[measured] ZnSe (film, at 633 nm): refractive index = 2.58
[measured] Mg0.86Fe0.14SiO3 (at 589 nm, orthopyroxene (bronzite), greatest principal value): refractive index = 1.684
[measured] BeAl2O4 (at 800 nm, alexandrite, Cr3+-doped laser crystal, along a): refractive index = 1.7381
[measured] Ta (at 887 nm): refractive index = 1.04
[measured] ZnCO3 (R-3c, at 589 nm, smithsonite, natural, about 1 wt% Fe, Mg, Ca oxides, along c): refractive index = 1.621
[measured] BaTiO3 (at 546 nm, tetragonal (4mm), in the basal plane): refractive index = 2.436
[measured] LaF3 (at 325 nm, in the basal plane, 300 K): refractive index = 1.639
[measured] LiNbO3 (in the basal plane): refractive index = 2.237
[measured] MnCl2(H2O)2 (at 589 nm, greatest principal value, 298 K): refractive index = 1.664
[measured] KAlSi3O8 (at 589 nm, orthoclase, greatest principal value): refractive index = 1.5227
[measured] BeSeO4(H2O)4 (at 589 nm, greatest principal value): refractive index = 1.5027
[measured] NaFePO4 (Pnma, at 589 nm, maricite, natural mineral, middle principal value): refractive index = 1.695